{"formula": "Ca2Mg5Si8O22(OH)2 (tremolite)", "source": "experimental", "density [g/cm³]": 2.99}
{"formula": "BiOBr (288 K)", "source": "experimental", "density [g/cm³]": 8.08}